formula & method & saturation moment per atom [μB] \\
\hline
PtMnSb (ground state) & experiment & 1.32 \\
Ho1.162Fe4B4 (magnetisation in 1.8 T, 4.2 K) & experiment & 0.6 \\
K2Cr8O16 & experiment & 0.68 \\
MnCo2O4 (spinel) & experiment & 0.0057 \\
Co2FeAl0.5Si0.5 (film, Heusler, epitaxial film) & experiment & 1.38 \\
Ho0.6Gd0.4Al2 (4.2 K) & experiment & 2.83 \\
Pd0.999Fe0.001 (approximate giant moment per Fe, dopant plus polarised host) & experiment & 0.012 \\
Sr1.4La0.4Ba0.2FeMoO6 (Fm-3m, polycrystal, cubic double perovskite, 16.5% Fe/Mo antisite disorder) & experiment & 0.25 \\
Tm (P63/mmc, hcp) & experiment & 7.14 \\
LaFe5Al7 (iron magnetization per formula unit) & experiment & 0.415 \\
Mn1.75Zn0.25SnO4 (Fd-3m, spinel, mean Mn valence 2.10) & experiment & 0.0714 \\
Gd82Rh18 (amorphous, in a field of 18 kOe, 4.2 K) & experiment & 4.59 \\
MgAl0.3Fe1.7O4 (Fd-3m, spinel, furnace cooled in flowing air, 110 K) & experiment & 0.134 \\
Er2Co13Mn4 (4.2 K) & experiment & 0.312 \\
La(Fe0.65Al0.35)13 (Fm-3c, NaZn13 type) & experiment & 0.815 \\
GdCo4B & experiment & 0.567 \\
SmCo12B6 (R-3m, SrNi12B6 type, 4.2 K) & experiment & 0.358 \\
Er & experiment & 9.1 \\
Co (0 K) & experiment & 1.716 \\
NdOs2 (P63/mmc, MgZn2 type, 0 K) & experiment & 0.467 \\
Sm3Fe26.7V2.3H4.8 (C2/m, powder, 4.2 K) & experiment & 1.29 \\
Ba5Co2Ti3Fe12O31 (18H hexaferrite) & experiment & 0.181 \\
Ni (extrapolated to 0 K, 0 K) & experiment & 0.604 \\
Ti0.97Co0.03O2 (film, anatase, oxygen-plasma-assisted MBE film) & experiment & 0.0125 \\
Fe2.625Cr0.375Al0.5Si0.5 (spontaneous magnetisation, 10 K) & experiment & 0.9 \\
Fe4N (γ') & experiment & 1.8 \\
Fe0.657Mn0.094Al0.249 (disordered, disordered alloy) & experiment & 1.06 \\
SmNi4B (approximate, very low saturation, high coercivity) & experiment & 0.025 \\
LaMg0.6Ni0.4FeO4 (Pnma, powder, CaFe2O4 type, extrapolated to 0 K and infinite field) & experiment & 0.0326 \\
Fe2.19N (ε) & experiment & 0.357 \\
YFe2 (crystalline compound, not amorphous) & experiment & 1 \\
Ni0.624Fe0.176Rh0.2 (Fm-3m, powder, fcc, from room-temperature magnetisation, 293 K) & experiment & 0.82 \\